Reported measurements

Measurements on MgB2 (P6/mmm, natural boron isotope mixture) yield a superconducting temperature of 39 K.
By experiment, one obtains for Mo (amorphous) a superconducting temperature of 8 K.
By experiment, one obtains for B2Ca0.67Pt3 (B2BaPt3 type) a superconducting temperature of 1.57 K.
Measurements on Ba0.6K0.4BiO3 (approximate composition) yield a superconducting temperature of 30 K.
Measurements on HgBa2Ca2Cu3O8 (P4/mmm, tetragonal, oxygen content 8+delta) yield a superconducting temperature of 133 K.
By experiment, one obtains for NbB2 (P6/mmm, AlB2 type) a superconducting temperature of 5.2 K.
By experiment, one obtains for EuCsFe4As4 (P4/mmm, 1144) a superconducting temperature of 35 K.
By experiment, one obtains for LaRhSi2 (oC16 (CeNiSi2 type)) a superconducting temperature of 3.42 K.
By experiment, one obtains for YBa2Cu3O7 (perovskite-related orthorhombic, oxygen deficient) a superconducting temperature of 93 K.
Measurements on HgBa2Ca4Cu5O12 (Hg-1245, nominal formula) yield a superconducting temperature of 110 K.
Measurements on Tl2Ba2Ca2Cu3O10 (film, Tl-2223, on MgO, thalliated at 855 C) yield a superconducting temperature of 117 K.
By experiment, one obtains for Bi2CaSr2Cu2O8 (Ccc2, approximate maximum value) a superconducting temperature of 92 K.
By experiment, one obtains for Bi1.64Pb0.36Sr2CaCu2O8 (polycrystal, Bi-2212, onset of shielding, annealed in Ar) a superconducting temperature of 102 K.
By experiment, one obtains for V2Hf0.5Zr0.5 a superconducting temperature of 10 K.
Measurements on La1.75Sr0.25CuO4 (ceramic, K2NiF4 type, resistive midpoint, oxygen content not fixed) yield a superconducting temperature of 31.2 K.
By experiment, one obtains for Nb0.167Mo0.167Re0.167Ru0.167Ir0.167Pt0.167 (hcp) a superconducting temperature of 2.84 K.
By experiment, one obtains for Nb0.53Ti0.18Zr0.29 (before anneal) a superconducting temperature of 9.1 K.
Measurements on Ti (P63/mmc, alpha (hcp), high-purity, electron beam melted) yield a superconducting temperature of 0.42 K.
Measurements on Tl2Ba2CaCu2O8 (I4/mmm, Tl2212) yield a superconducting temperature of 98 K.
By experiment, one obtains for V0.5Ti0.5 (polycrystal, bcc, as-cast, arc-melted) a superconducting temperature of 7.8 K.
By experiment, one obtains for NbB (Cmcm, B_f, low-temperature modification) a superconducting temperature of 8.25 K.
Measurements on PtBiTe (Pa-3, C2) yield a superconducting temperature of 1.15 K.
Measurements on Ta (film, thin film) yield a superconducting temperature of 4.51 K.
Measurements on SN (polythiazyl (SN)x, undoped) yield a superconducting temperature of 0.3 K.
Measurements on C0.7B0.3 (amorphous, boron-doped amorphous carbon) yield a superconducting temperature of 55 K.
By experiment, one obtains for Pb (film, highest value, enhanced by optimised thin-film deposition) a superconducting temperature of 7.7 K.
By experiment, one obtains for Mg2Al3 (R3m, β', transition midpoint) a superconducting temperature of 0.9 K.
By experiment, one obtains for Nb3(Al0.2Sn0.2Ge0.2Ga0.2Si0.2) (Pm-3n, Cr3Si type) a superconducting temperature of 9 K.
By experiment, one obtains for BSr2Ca3Cu4O11 (B-1234, highest reported, nominal oxygen content) a superconducting temperature of 110 K.
Measurements on Pd (partially disordered, approximate value) yield a superconducting temperature of 3 K.
By experiment, one obtains for Gd1.2Mo6S8 (upper end (onset) of transition range, zero pressure) a superconducting temperature of 1.32 K.
By experiment, one obtains for Ag4Ge (hexagonal close-packed) a superconducting temperature of 0.85 K.